The band gap is 1.5 eV for copper antimony disulfide (CuSbS2) and 2.81 eV for Zn3In2S6.